Laboratory data

Q: What unit cell has been measured for Rb2As8S13(H2O)?
A: a = 9.6 Å, b = 11.52 Å, c = 21.76 Å.

Task: give the experimental result for Cs3BPAs (monoclinic).
Answer: unit cell a = 9.98 Å, b = 9.81 Å, c = 10.02 Å

Task: give the experimental result for NbSe2 (hexagonal, low-temperature form).
Answer: unit cell a = 3.45 Å, c = 12.54 Å

Q: What unit cell has been measured for In(PO3)3 (C form)?
A: a = 10.91 Å, b = 19.62 Å, c = 9.67 Å.

Task: give the experimental result for Ta2AlC (211 MAX phase).
Answer: unit cell a = 3.07 Å, c = 13.8 Å

Task: give the experimental result for BaNi0.5W0.5O3 (perovskite, doubled cubic or pseudocubic cell, 8 ABX3 formulas).
Answer: unit cell a = 8.07 Å

Task: give the experimental result for Fe3Si (Fm-3m, D0_3).
Answer: unit cell a = 5.64 Å

Task: give the experimental result for Pb14Sb30O5S54 (scainiite, monoclinic).
Answer: unit cell a = 52 Å